Laboratory data

Pb0.95Sr0.05Mn0.5Ta0.5O3 (ceramic, perovskite, at 200 kHz, weak field, approximate, 140 to 230 K) by measurement -> static permittivity 80